{"formula": "Mg (polycrystal, sintered and slightly porous, reads low)", "source": "measured", "Young's modulus [GPa]": 42.3}
{"formula": "Pd (fcc, 298 K)", "source": "measured", "Young's modulus [GPa]": 123.6}
{"formula": "Ag (along [100])", "source": "measured", "Young's modulus [GPa]": 43.12}
{"formula": "Ag (bulk reference value)", "source": "measured", "Young's modulus [GPa]": 83}
{"formula": "Ca0.18Zr0.82O1.82 (cubic, 9 wt% CaO)", "source": "measured", "Young's modulus [GPa]": 210}
{"formula": "Pt (low reliability, 293 K)", "source": "measured", "Young's modulus [GPa]": 169.9}
{"formula": "B2O3 (amorphous, 293 K)", "source": "measured", "Young's modulus [GPa]": 17.4}
{"formula": "Ta (2273 K)", "source": "measured", "Young's modulus [GPa]": 128}